In the laboratory, Nd1.1Fe4B4 shows a saturation moment per atom of 0.242 μB.
According to lab measurements, Ho0.8Gd0.2Al2 (4.2 K) has a saturation moment per atom of 2.92 μB.